Laboratory data

In the laboratory, Dy (hexagonal, for Dy) shows an ordered moment of 9.5 μB. In the laboratory, HoFeO3 (Pnma, for Ho, 1.25 K) shows an ordered moment of 7.25 μB. According to lab measurements, Fe3Al (Fm-3m, DO3, A site (4 Fe and 4 Al nearest neighbours), for Fe, 298 K) has an ordered moment of 1.46 μB. In the laboratory, NiF2 (P42/mnm, tetragonal, for Ni, 23 K) shows an ordered moment of 2 μB. In the laboratory, NiCrO4 (Cmcm, orthorhombic, for Ni, 4.2 K) shows an ordered moment of 1.28 μB. According to lab measurements, HoTiO3 (size; antiparallel to Ho ferromagnetic component, for Ti) has an ordered moment of 0.55 μB. According to lab measurements, Mn3Si (Heusler type, Mn II site, approximate, for Mn) has an ordered moment of 0.2 μB. According to lab measurements, HoAgSn (P63/mmc, CaIn2 type, for Ho) has an ordered moment of 8.8 μB. According to lab measurements, UAs2 (for U) has an ordered moment of 1.61 μB. According to lab measurements, Cr (cubic, for Cr) has an ordered moment of 0.43 μB. In the laboratory, Cr2BeO4 (Pnma, olivine, Cr I site, for Cr) shows an ordered moment of 1.6 μB. According to lab measurements, Y2Fe13.72Si0.28B (P42/mnm, 8j2 site, for Fe, 8 K) has an ordered moment of 3.3 μB. In the laboratory, RbCoF3 (for Co, 4.2 K) shows an ordered moment of 3 μB. In the laboratory, Ni2MnGa (for Ni, 100 K) shows an ordered moment of 0.36 μB. According to lab measurements, MoF3 (rhombohedral VF3 type, approximate, for Mo) has an ordered moment of 3 μB. According to lab measurements, Fe0.52Rh0.48 (CsCl type, Fe on Fe sites (FeI), for Fe) has an ordered moment of 3.2 μB. According to lab measurements, TlMnCl3 (for Mn, 77 K) has an ordered moment of 4.7 μB. According to lab measurements, TbAg2In (for Tb, 1.6 K) has an ordered moment of 5.6 μB. In the laboratory, Mn1.9Cr0.1Sb0.95In0.05 (tetragonal, Mn II site, for Mn) shows an ordered moment of 3.7 μB. In the laboratory, DyBa2Cu3O6 (powder, for Dy) shows an ordered moment of 5.4 μB. In the laboratory, Nd (dhcp, cubic sites, amplitude of modulated moment, for Nd) shows an ordered moment of 1.8 μB. According to lab measurements, Fe1.77Ge (hexagonal, Fe I site, for Fe) has an ordered moment of 1.3 μB. According to lab measurements, CeCu2Ge2 (I4/mmm, ThCr2Si2 type, for Ce, 1.5 K) has an ordered moment of 0.74 μB. According to lab measurements, Y(Mn0.9Fe0.1)12 (I4/mmm, 8i site, average over Mn and Fe, for Mn/Fe, 78 K) has an ordered moment of 0.86 μB. According to lab measurements, Cr (bulk, maximum moment, for Cr) has an ordered moment of 0.59 μB. According to lab measurements, Fe2As (P4/nmm, Cu2Sb type, M(II) site, for Fe) has an ordered moment of 2.05 μB. In the laboratory, Fe16N2 (powder, α'', average over Fe sites, approximate, for Fe, 298 K) shows an ordered moment of 2.8 μB. According to lab measurements, Fe4N (perovskite type, Fe(e) site, for Fe) has an ordered moment of 3 μB. According to lab measurements, CeRhIn5 (helical order, for Ce) has an ordered moment of 0.75 μB. According to lab measurements, TbCo3B2 (for Tb, 10 K) has an ordered moment of 4.74 μB. According to lab measurements, ErRh4B4 (coherent ferromagnetic component, low temperature, for Er) has an ordered moment of 5.6 μB. According to lab measurements, PuP (Fm-3m, NaCl type, for Pu) has an ordered moment of 0.77 μB.